| formula | Curie temperature [K], lab-measured |
|---|---|
| Co1.1Fe1.8Ti0.1O4 | 755 |
| MnIn0.2Cr1.8S4 | 48 |
| Mn4N | 743 |
| PtMnSn | 330 |
| Tb(OH)3 | 3.72 |
| Cr1.96Te3 | 167 |
| HoMo6S8 (Chevrel) | 0.67 |
| FePd | 760 |
| Gd0.73Dy0.27 | 265 |
| Yb2Fe14B | 524 |
| CuK2Cl4(H2O)2 | 0.88 |
| Gd (rounded value) | 300 |
| CrTa3Se6 (approximate) | 120 |
| FeCoNiCr | 104 |
| Pd2F6 | 10 |
| La0.9Na0.1MnO3 | 218 |